{"formula": "CsCl (Pm-3m, CsCl type, adiabatic, 298 K)", "source": "experimental", "pressure derivative of the bulk modulus": 5.7}
{"formula": "Pt", "source": "experimental", "pressure derivative of the bulk modulus": 5.2}
{"formula": "SiO2 (α-quartz, adiabatic bulk modulus, isothermal pressure derivative)", "source": "experimental", "pressure derivative of the bulk modulus": 6.4}
{"formula": "ZnF2", "source": "experimental", "pressure derivative of the bulk modulus": 4.7}
{"formula": "CsCl (isothermal)", "source": "experimental", "pressure derivative of the bulk modulus": 5.1}
{"formula": "CaO (lime, isothermal)", "source": "experimental", "pressure derivative of the bulk modulus": 3.9}
{"formula": "GeS", "source": "experimental", "pressure derivative of the bulk modulus": 5}
{"formula": "RbBr (Pm-3m, CsCl structure, high-pressure phase, equation-of-state fit extrapolated to zero pressure)", "source": "experimental", "pressure derivative of the bulk modulus": 5.67}